Measured properties

SiC (film, 1800 K) by measurement -> Poisson's ratio 0.156
TaC (polycrystal, 298 K) by measurement -> Poisson's ratio 0.27
RbMnF3 (Pm-3m, cubic perovskite, Hill average of single-crystal elastic constants, 295 K) by measurement -> Poisson's ratio 0.283
Fe (Armco iron) by measurement -> Poisson's ratio 0.29
Co (hexagonal) by measurement -> Poisson's ratio 0.31
Sn (I41/amd, beta (white tin)) by measurement -> Poisson's ratio 0.33
Ge30Se70 (amorphous, 293 K) by measurement -> Poisson's ratio 0.264
W (polycrystal, bcc, cast, 273 K) by measurement -> Poisson's ratio 0.264
Al2O3 (ceramic, α, sintered, near theoretical density) by measurement -> Poisson's ratio 0.22
ZnO (ceramic, hexagonal, polycrystal average computed from measured single-crystal data, 293 K) by measurement -> Poisson's ratio 0.358
Ru (P63/mmc, hcp) by measurement -> Poisson's ratio 0.31
Ni (annealed bulk; value depends on magnetisation state, 300 K) by measurement -> Poisson's ratio 0.299